Laboratory data

When GaAs (in the THz range) is measured, the refractive index is 3.63.

When Cu0.38Ni0.62 (at 589.3 nm, composition converted from 60 vol% Ni) is measured, the refractive index is 2.12.

When Ge (infrared window material) is measured, the refractive index is 4.

When CaCO3 (R-3c, at 190 nm, calcite, along c) is measured, the refractive index is 1.59.